Laboratory data

Q: What zone-centre TO phonon has been measured for Si (Fd-3m, diamond, degenerate LO and TO at zone centre)?
A: 15.53 THz.